Experimental results

Cu2O (99.96% pure, large single crystal, 359.5 K) by measurement -> thermal conductivity 0.0486 W/(cm K)